Laboratory data

[measured] Ge (with Ni, 300 K): Schottky barrier for electrons = 0.49 eV
[measured] HfO2 (film, ALD film on (100) Si, with Al): Schottky barrier for electrons = 2.5 eV
[measured] CdTe (barrier matches bulk deep level energy in this crystal, with Au): Schottky barrier for electrons = 0.67 eV
[measured] GaAs ((110) face, n-type, chemically etched surface, with Cu, 300 K): Schottky barrier for electrons = 0.86 eV